Experiments find that Na4Zr2(SiO4)3 (at 589 nm, middle principal value) has a refractive index of 1.715. Experiments find that KNbO3 (at 514 nm, along c) has a refractive index of 2.21. Experiment gives LiAlSiO4 (at 589 nm, hexagonal, in the basal plane) a refractive index of 1.524. Experiments find that CdSe has a refractive index of 2.45. Experiment gives Na6MgB24O40(H2O)22 (P21/m, at 589 nm, rivadavite, least principal value) a refractive index of 1.47. Experiment gives Lu2Si2O7 (Ce-doped) a refractive index of 1.74. Experiment gives Ca6Si3O12(H2O)2 (at 589 nm, least principal value) a refractive index of 1.642. Experiment gives Bi12TiO20 (at 514 nm, 298 K) a refractive index of 2.65. Experiments find that Ni2(CO3)(OH)2(H2O) (at 589 nm, otwayite, least principal value) has a refractive index of 1.65. Experiment gives YF3 (at 2500 nm) a refractive index of 1.46. Experiment gives Al2SiO5 (at 589 nm, sillimanite, average for natural mineral, middle principal value) a refractive index of 1.659. Experiments find that (NH4)4P2O7 (C2/c, at 589 nm, greatest principal value) has a refractive index of 1.521. Experiments find that Ba3Ce2(CO3)5F2 (at 589 nm, cebaite-(Ce), monoclinic, middle principal value) has a refractive index of 1.735. Experiment gives LiTaO3 (at 589 nm, middle principal value) a refractive index of 2.1859. Experiments find that CsI (at 420 nm, Na-doped, at emission maximum) has a refractive index of 1.84. Experiment gives ZnS (at 633 nm, β, hexagonal 6mm, in the basal plane) a refractive index of 2.35. Experiment gives SiO2 (at 1064 nm, α-quartz, in the basal plane) a refractive index of 1.5341. Experiments find that Ca0.66Fe1.34Si2O6 (at 589 nm, clinopyroxene, least principal value) has a refractive index of 1.744. Experiment gives BaZnF4 (at 1060 nm, least principal value) a refractive index of 1.49. Experiment gives (NH4)MgPO4(H2O)6 (at 589 nm, struvite, middle principal value, 298 K) a refractive index of 1.496. Experiment gives PbO (film, at 550 nm, sputtered film) a refractive index of 2.6. Experiment gives KH2PO4 (at 334.148 nm, along c, 298 K) a refractive index of 1.4895. Experiments find that Pb0.92La0.08(Zr0.40Ti0.60)0.98O3 (ceramic, at 633 nm) has a refractive index of 2.57. Experiments find that SrCO3 (Pnma, at 589 nm, strontianite, middle principal value) has a refractive index of 1.665. Experiment gives SrAl2(CO3)2(OH)4(H2O) (Pnma, at 589 nm, strontiodresserite, least principal value) a refractive index of 1.51. Experiments find that Al2O3 (sapphire, long-wavelength limit, in the basal plane) has a refractive index of 1.756. Experiment gives P2O5 (at 589 nm, middle principal value) a refractive index of 1.578. Experiment gives Mg2Al2(CO3)4(OH)2(H2O)15 (at 589 nm, indigirite, in the basal plane) a refractive index of 1.472. Experiment gives Au (at 191.6 nm) a refractive index of 1.32. Experiments find that Fe2O3 (at 671 nm, hematite, along c) has a refractive index of 2.759. Experiment gives Mn1.6Fe0.4SiO4 (Pnma, at 589 nm, olivine, greatest principal value) a refractive index of 1.83. Experiment gives Ca3Al2O6 (Pa-3, at 589 nm, cubic) a refractive index of 1.71.